## CaSiO3 (298 K)
Measured results
formation enthalpy: -1640 kJ/mol